According to lab measurements, Tl2Mo6Se6 has a superconducting temperature of 5.8 K.

According to lab measurements, TlBa2Ca3Cu4O11 (tetragonal Tl-1234) has a superconducting temperature of 122 K.

In the laboratory, Al shows a superconducting temperature of 1.16 K.

In the laboratory, HgBa2CuO4 (zero pressure) shows a superconducting temperature of 98 K.

In the laboratory, KHg shows a superconducting temperature of 0.94 K.

According to lab measurements, Cu2Mo6O2S6 (hR15 (Mo6PbS8)) has a superconducting temperature of 9 K.

In the laboratory, Eu1.85Ce0.15CuO4 (approximate value) shows a superconducting temperature of 13 K.

According to lab measurements, AuTh2 has a superconducting temperature of 3.65 K.

According to lab measurements, Bi2Sr2Ca2Cu3O10 (Bi-2223, tetragonal) has a superconducting temperature of 110 K.

According to lab measurements, AsPd2 (hexagonal, low-temperature phase) has a superconducting temperature of 0.6 K.

According to lab measurements, AuIn2 (nominal value) has a superconducting temperature of 0.208 K.

According to lab measurements, TaC0.910 has a superconducting temperature of 4.75 K.